{"formula": "Dy (298 K)", "source": "lab-measured", "thermal conductivity [W/(m K)]": 9.6}
{"formula": "U (depleted uranium, 298 K)", "source": "lab-measured", "thermal conductivity [W/(m K)]": 29}